Reported measurements

[measured] Tb (onset of spiral order): Néel temperature = 228 K
[measured] NiCl2: Néel temperature = 49.6 K
[measured] Tb3Ga5O12 (Ia-3d, powder, garnet): Néel temperature = 0.24 K
[measured] CoO (fcc magnetic ion lattice): Néel temperature = 291 K
[measured] Er (P63/mmc, hcp): Néel temperature = 84 K
[measured] UNiSn (cubic): Néel temperature = 42.9 K
[measured] Tm0.78Lu0.22: Néel temperature = 49 K
[measured] GdMn6Al6 (I4/mmm, ThMn12 type, rare-earth moments order): Néel temperature = 15 K
[measured] UAs0.65Se0.35: Néel temperature = 132 K
[measured] Dy2NiGe3 (polycrystal, AlB2-derived hexagonal): Néel temperature = 4.2 K
[measured] Mg0.9862Gd0.0138: Néel temperature = 13.5 K
[measured] DyCu2Si2 (I4/mmm, ThCr2Si2 type): Néel temperature = 10.5 K